CaWO4 (I41/a, at 589 nm, scheelite, greatest principal value) by measurement -> refractive index 1.937
Ge (mid-infrared, 3-5 um band) by measurement -> refractive index 4.0247